{"formula": "NaCuO2 (equatorial, diamagnetic phase, for Cu-O)", "source": "lab-measured", "bond length [Å]": 1.846}
{"formula": "P (violet, for P-P)", "source": "lab-measured", "bond length [Å]": 2.215}